Laboratory data

formula & method & diffusion prefactor D0 [cm²/s] \\
\hline
InAs (for Se) & experiment & 13 \\